Laboratory data

When Mg3Si2O5(OH)4 (antigorite, printed as specific gravity) is measured, the density is 2.6 g/cm³. When Rh (293 K) is measured, the density is 12 g/cm³. Researchers measured CoSi (P213, FeSi type) and found that its density is 6.6 g/cm³. When MgSrSnSe4 (orthorhombic, X-ray density) is measured, the density is 4.6 g/cm³. When XeF2 (solid, tetragonal) is measured, the density is 4.3 g/cm³. Researchers measured Si (near STP) and found that its density is 2.3 g/cm³. Researchers measured (ZrO2)0.97(Y2O3)0.01(Nd2O3)0.02 (ceramic, tetragonal, coated starting powder) and found that its density is 6 g/cm³. Researchers measured MoBe2 and found that its density is 6.1 g/cm³. Researchers measured Ni (298 K) and found that its density is 8.9 g/cm³. When Ni (99% purity, annealed) is measured, the density is 8.9 g/cm³. Researchers measured V3B2 and found that its density is 5.8 g/cm³. Researchers measured KFeSi2O6 (Fe-leucite) and found that its density is 2.7 g/cm³. When Sr (0 K) is measured, the density is 2.6 g/cm³. Researchers measured Bi (rounded to integer) and found that its density is 10 g/cm³. Researchers measured Ca2Be3O5 (Fm-3m, directly measured density) and found that its density is 2.7 g/cm³. When Mo (initial sample density) is measured, the density is 10 g/cm³. When Co3(AsO4)2(H2O)8 (C2/m, erythrite, from X-ray cell) is measured, the density is 3.1 g/cm³. Researchers measured PbSeO3 (molybdomenite, monoclinic, directly measured density) and found that its density is 7.1 g/cm³. When AuAl (P21/m, monoclinic B31) is measured, the density is 11 g/cm³. When NaAl3(PO4)2(OH)4 (brazilianite, mineral specific gravity) is measured, the density is 3 g/cm³. When As (298 K) is measured, the density is 5.8 g/cm³. When YVO4 (I41/amd, Nd-doped laser crystal) is measured, the density is 4.2 g/cm³. Researchers measured CaAl2(CO3)2(OH)4(H2O) (Pnma, kochsándorite, calculated from X-ray cell) and found that its density is 2.5 g/cm³. When Gd2(SO4)3(H2O)8 (291 K) is measured, the density is 3 g/cm³.